Measurements on MnFe2O4 (spinel, 298 K) yield a saturation magnetisation of 0.51 T.
Measurements on SrFe12O19 (P63/mmc, hexagonal M ferrite, 298 K) yield a saturation magnetisation of 0.46 T.
By experiment, one obtains for EuO a saturation magnetisation of 2.37 T.
By experiment, one obtains for Ni (fcc) a saturation magnetisation of 0.6562 T.
By experiment, one obtains for Fe0.764Al0.236 (13 wt% Al, annealed at 1000 C in hydrogen) a saturation magnetisation of 1.2 T.
Measurements on FePd (tetragonal) yield a saturation magnetisation of 1.39 T.
Measurements on Ni yield a saturation magnetisation of 0.591 T.
Measurements on Ni0.771Fe0.229 (78 wt% Ni, saturation induction) yield a saturation magnetisation of 1.05 T.
By experiment, one obtains for Ni0.78Fe0.22 (78 Permalloy) a saturation magnetisation of 1.08 T.
By experiment, one obtains for Gd3Fe5O12 (Ia-3d, garnet, 20 K) a saturation magnetisation of 0.842 T.
Measurements on Y1.2Eu1.6Yb0.2Fe4.0Al1.0O12 (film, garnet) yield a saturation magnetisation of 0.02 T.
Measurements on SrFe18O27 (W-type hexaferrite, 300 K) yield a saturation magnetisation of 0.509 T.